Laboratory data

InN (F-43m, zincblende, 300 K) by measurement -> zone-centre LO phonon 588 cm⁻¹
ZnO (P63mc, film, wurtzite, A1, Al-doped annealed films, approximate position of asymmetric band) by measurement -> zone-centre LO phonon 578 cm⁻¹
Ga0.496In0.504P (film, GaP-like mode, spontaneously ordered alloy, 298 K) by measurement -> zone-centre LO phonon 380 cm⁻¹
KCl (Fm-3m, NaCl structure) by measurement -> zone-centre LO phonon 212 cm⁻¹
ZnS (P63mc, wurtzite, A1) by measurement -> zone-centre LO phonon 352 cm⁻¹
AgCl (at 5 K or lower, 5 K) by measurement -> zone-centre LO phonon 196 cm⁻¹
GaN (P63mc, film, wurtzite, A1, 300 K) by measurement -> zone-centre LO phonon 735.8 cm⁻¹
SiC (wurtzite, E1, in the basal plane) by measurement -> zone-centre LO phonon 970 cm⁻¹
Ge (300 K) by measurement -> zone-centre LO phonon 301 cm⁻¹
KBr (Fm-3m, rock-salt, from assignment of second-order Raman spectra) by measurement -> zone-centre LO phonon 163 cm⁻¹
GaN (P63mc, wurtzite, E1, low temperature) by measurement -> zone-centre LO phonon 744 cm⁻¹
Al0.88In0.12N (P63mc, film, wurtzite, A1, bottom of compositionally graded layer on GaN) by measurement -> zone-centre LO phonon 861 cm⁻¹
GaAs (4.2 K) by measurement -> zone-centre LO phonon 298 cm⁻¹
ZnO (P63mc, wurtzite, E1, in the basal plane, 298 K) by measurement -> zone-centre LO phonon 583 cm⁻¹
Hg0.8Cd0.2Te (F-43m, zincblende, lower of two LO modes, 77 K) by measurement -> zone-centre LO phonon 137 cm⁻¹
ZnO (film, A1, film on NiSi/Si, annealed at 400 C, 298 K) by measurement -> zone-centre LO phonon 578.9 cm⁻¹